Tantalum monoboride is a metal, with no band gap. LBO (LiB3O5) exhibits a band gap of 7.78 eV. Another example is boron monoarsenide (BAs), with a band gap of around 1.82 eV. KSr4B3O9 exhibits a band gap of approximately 3.91 eV. B2Ru3Th is a metallic conductor, and has no band gap. Scandium nickel borocarbide (ScNi2B2C) is metallic, so its band gap is 0 eV.